{"formula": "TmCo3B2 (P6/mmm, 298 K)", "source": "experimental", "unit cell": "a = 4.99 Å"}
{"formula": "AlN (P63mc, film, wurtzite, nearly strain-free m-plane homoepitaxial layer)", "source": "experimental", "unit cell": "a = 3.11 Å, c = 4.98 Å"}
{"formula": "Cu2HgGeTe4 (I-42m, stannite, 300 K)", "source": "experimental", "unit cell": "a = 6.11 Å, c = 11.93 Å"}
{"formula": "TlGaSnSe4 (monoclinic)", "source": "experimental", "unit cell": "a = 7.5 Å, b = 12.18 Å, c = 18.2 Å"}